| formula | vacancy migration energy [kcal/mol], experimental |
|---|---|
| Ni | 23 |